Reported measurements

compound	band gap (measured) [eV]
GaAs (direct)	1.47
ZnTe (direct)	2.23
PbVTeO5F (orthorhombic)	2.22
La2O3	5.5
In0.03Ga0.97As0.38P0.62 (indirect, from Te donor-bound exciton line plus 30 meV, photoluminescence, 2 K)	2.16
CdS (direct; zincblende or wurtzite not distinguished)	2.42
CdTe (one of two phases listed, phase not identified, 298 K)	1.5
AgI (F-43m, sphalerite, direct, 300 K)	2.82